Values from experiment

Researchers measured Al4La (orthorhombic, precipitate in Ti alloy) and found that its unit cell is a = 4.434 Å, b = 13.148 Å, c = 10.125 Å.
Researchers measured Tl3PbCl5 (P41, tetragonal) and found that its unit cell is a = 8.448 Å, c = 14.912 Å.
Researchers measured CeRh1.2Sn4.0 (Pm-3n, Pr3Rh4Sn13 type) and found that its unit cell is a = 9.71 Å.
When Nb0.98Mo0.02Se2 (P63/mmc, 2Ha-NbS2 type) is measured, the unit cell is a = 3.436 Å, c = 12.531 Å.
Researchers measured CrO2 (tetragonal) and found that its unit cell is a = 4.421 Å.
When Ca (hcp) is measured, the unit cell is a = 3.988 Å, c = 6.533 Å.
When MgZn2 (hcp) is measured, the unit cell is a = 5.233 Å, c = 8.566 Å.
Researchers measured RhTe2 (P-3m1, CdI2 type, high-temperature phase) and found that its unit cell is a = 3.92 Å.
When W (β-W, cubic) is measured, the unit cell is a = 5.048 Å.
When Sc (hcp, 298 K) is measured, the unit cell is c = 5.273 Å.
Researchers measured Cu(N3)2 and found that its unit cell is a = 13.481 Å, b = 3.084 Å, c = 9.076 Å.
Researchers measured NdGaO3 (orthorhombic) and found that its unit cell is a = 5.43 Å, b = 5.5 Å, c = 7.71 Å.
When TiCl2 (P-3m1, CdI2 type (C6)) is measured, the unit cell is a = 3.56 Å, c = 5.88 Å.
Researchers measured CaAl2(Si2O7)(OH)2(H2O) (lawsonite) and found that its unit cell is a = 8.79 Å, b = 5.84 Å, c = 13.12 Å.
When YH3 (hexagonal (hcp metal sublattice)) is measured, the unit cell is a = 3.67 Å, c = 6.62 Å.
Researchers measured SnSb (Fm-3m, NaCl type) and found that its unit cell is a = 6.14 Å.
Researchers measured TiO2 (I4/m, TiO2-H (hollandite)) and found that its unit cell is a = 10.18 Å, c = 2.97 Å.
Researchers measured LuBO3 (R-3c, calcite) and found that its unit cell is a = 4.915 Å, c = 16.212 Å.
Researchers measured Hg2OCl (terlinguaite) and found that its unit cell is a = 19.515 Å, b = 5.915 Å, c = 9.478 Å.
Researchers measured PdAs2 (cubic) and found that its unit cell is a = 5.982 Å.
When Ru2P (powder, C23) is measured, the unit cell is a = 5.902 Å, b = 3.859 Å, c = 6.896 Å.
Researchers measured PbTiO3 (perovskite, cubic or pseudocubic cell, 808 K) and found that its unit cell is a = 3.96 Å.
When Fe3O4 (inverse spinel) is measured, the unit cell is a = 8.37 Å.
When Cu6MoSnS8 (hemusite, cubic) is measured, the unit cell is a = 10.806 Å.
Researchers measured Th2Al (I4/mcm, CuAl2 type) and found that its unit cell is a = 7.614 Å, c = 5.857 Å.
Researchers measured HgBa2Ca2Cu3O8 and found that its unit cell is a = 3.85 Å, c = 15.85 Å.
When AlN (P63mc, wurtzite, 298 K) is measured, the unit cell is a = 3.111 Å, c = 4.978 Å.
Researchers measured Sn20.5As22I8 (Pm-3n, clathrate type-I) and found that its unit cell is a = 11.092 Å.
When MgCu2O3 (CaCu2O3 type) is measured, the unit cell is a = 4 Å, b = 9.35 Å, c = 3.19 Å.
When FeNi2S4 (violarite, spinel type) is measured, the unit cell is a = 9.464 Å.
When Mn2P4O12 (Cu2P4O12 type cyclotetraphosphate) is measured, the unit cell is a = 12.08 Å, b = 8.471 Å, c = 10.171 Å.
Researchers measured NdCo4B (P6/mmm, CeCo4B type, 298 K) and found that its unit cell is a = 5.109 Å.